Measured properties

CaSO4 (Cmcm, at 589 nm, anhydrite, greatest principal value, 291 K) | measured | refractive index 1.6137
Pb(NbO3)2 (at 671 nm, greatest principal value) | measured | refractive index 2.6
TiO2 (I41/amd, at 708 nm, anatase, in the basal plane, 298 K) | measured | refractive index 2.5039
Rb2Mg(CrO4)2(H2O)6 (at 589 nm, middle principal value) | measured | refractive index 1.633
CaAl2Si2O8 (at 589 nm, anorthite (triclinic, ordered), mineral, under 10% albite, least principal value) | measured | refractive index 1.576
(NH4)2Cr2O7 (at 589 nm, middle principal value) | measured | refractive index 1.783
SiC (film, visible) | measured | refractive index 2.68
PbTe (film, at 1500 nm, indicative, varies with preparation) | measured | refractive index 4.517
(PbMg0.3333Nb0.6667O3)0.62(PbTiO3)0.38 (at 1550 nm, tetragonal, along c, 294 K) | measured | refractive index 2.497
BaAl12O19 (P63/mmc, at 589 nm, β-alumina, in the basal plane) | measured | refractive index 1.702
LiNbO3 (at 532 nm, along c) | measured | refractive index 2.23
Ce2(SO4)3(H2O)4 (P21/c, at 589 nm, monoclinic, middle principal value) | measured | refractive index 1.607
Mn3O4 (at 589 nm, hausmannite, along c) | measured | refractive index 2.15
Ni (film, at 1670 nm, evaporated) | measured | refractive index 3.62
TiO2 (P42/mnm, at 550 nm, rutile, mean over crystal directions) | measured | refractive index 2.75
CdS (film, at 650 nm) | measured | refractive index 2
TlBr (Pm-3m, at 650 nm, CsCl type) | measured | refractive index 2.384
Ba2NaNb5O15 (at 633 nm, along c) | measured | refractive index 2.2177
Al2SiO4F2 (at 589 nm, topaz, natural crystal, greatest principal value) | measured | refractive index 1.6225
ZnS (P63mc, at 1000 nm, wurtzite, in the basal plane) | measured | refractive index 2.301
LiIO3 | measured | refractive index 1.86
K2PtCl4 (at 589 nm, in the basal plane) | measured | refractive index 1.693
(NH4)2PtCl6 (at 589 nm, cubic) | measured | refractive index 1.8
MnSO4(H2O)5 (P-1, at 589 nm, greatest principal value) | measured | refractive index 1.514
LiGaO2 (at 620 nm, orthorhombic, along b) | measured | refractive index 1.7311
Mg1.692Fe0.308SiO4 (Pnma, at 589 nm, olivine, natural crystal, Fe includes minor Mn, greatest principal value) | measured | refractive index 1.7015
CaS5(CaS2O3)(Ca(OH)2)6(H2O)20 (P21/c, at 589 nm, bazhenovite, middle principal value) | measured | refractive index 1.619
LaF3 (film, at 193 nm, hexagonal) | measured | refractive index 1.7
RbBF4 (at 589 nm) | measured | refractive index 1.333
KH2PO4 (at 546 nm, along c) | measured | refractive index 1.4698
BaAl2Si3O10(H2O)3 (P21212, at 589 nm, edingtonite, least principal value) | measured | refractive index 1.541
AgGaSe2 (at 10000 nm, along c) | measured | refractive index 2.5608